In the laboratory, Al5FeSi (monoclinic) shows a monoclinic angle β of 91 °.
According to lab measurements, V3O5 (monoclinic) has a monoclinic angle β of 138.8 °.
In the laboratory, PrAl3(BO3)4 (monoclinic C2/c) shows a monoclinic angle β of 103.49 °.
In the laboratory, KGd(WO4)2 (monoclinic I2/c) shows a monoclinic angle β of 94.4 °.
According to lab measurements, LiTa3O8 (M (intermediate-temperature)) has a monoclinic angle β of 91.05 °.
According to lab measurements, Na2Nb4O11 (monoclinic, C2/c) has a monoclinic angle β of 106.22 °.
In the laboratory, Ce2Al(SiO4)2(OH) (törnebohmite) shows a monoclinic angle β of 112.04 °.
In the laboratory, S4N4(Sb3F14)(SbF6) shows a monoclinic angle β of 109.52 °.
According to lab measurements, OsAsS (arsenopyrite type, 298 K) has a monoclinic angle β of 112.1 °.
In the laboratory, Na2ReF6 (Na2SnF6 type) shows a monoclinic angle β of 117.2 °.
In the laboratory, CdDy4S7 (monoclinic) shows a monoclinic angle β of 105.64 °.
According to lab measurements, Tb2SiO5 (RE2[SiO4]O structure type A) has a monoclinic angle β of 107.31 °.
According to lab measurements, XeF6 (phase I, monoclinic) has a monoclinic angle β of 91.9 °.
In the laboratory, (K0.9Na0.05)2(Al1.05Fe0.93Li0.67)2(Al0.91Si3.09)2O20((OH)0.4F0.6)4 (zinnwaldite 1M) shows a monoclinic angle β of 100.83 °.
In the laboratory, Ca2SiO4 (larnite) shows a monoclinic angle β of 95 °.
In the laboratory, KMg3AlSi3O10(OH)2 (phlogopite, 1M mica, monoclinic) shows a monoclinic angle β of 100.17 °.